Laboratory data

Fe (film, initial heat, at liquid air temperature, for N2) | experimental | heat of adsorption 10 kcal/mol
C (powder, graphite, graphitized carbon black Sterling FTG, isosteric, zero coverage, for C5H12) | experimental | heat of adsorption 8.82 kcal/mol
Ir (fcc, vicinals of (110), maximum, initial low coverage, for Xe) | experimental | heat of adsorption 7 kcal/mol
CoO (initial heat, slow chemisorption, for O2) | experimental | heat of adsorption 65 kcal/mol
Rh (for O2) | experimental | heat of adsorption 118 kcal/mol
MnSO4 (powder, zero coverage, for CFCl3, 263 to 293 K) | experimental | heat of adsorption 7.4 kcal/mol
W (desorption energy, for Ar) | experimental | heat of adsorption 1.9 kcal/mol
C (powder, graphite, graphitized carbon black, isosteric heat, for cis-1,3-pentadiene) | experimental | heat of adsorption 8.4 kcal/mol
W ((111) face, desorption activation energy at zero coverage, beta4 state, for H2) | experimental | heat of adsorption 37 kcal/mol
Mo (atomically clean surface, for H) | experimental | heat of adsorption 65 kcal/mol
Si (for O) | experimental | heat of adsorption 115 kcal/mol
W ((100) face, for H2) | experimental | heat of adsorption 35 kcal/mol
Ta (dissociative adsorption, for N2) | experimental | heat of adsorption 140 kcal/mol
Pd ((100) face, isosteric, extrapolated to zero coverage, for Xe) | experimental | heat of adsorption 7.5 kcal/mol
C (powder, graphite, graphitized carbon black, zero coverage, for C2H4) | experimental | heat of adsorption 4 kcal/mol
Ni ((111) face, atomic adsorption, per adatom relative to free atom, for C) | experimental | heat of adsorption 171 kcal/mol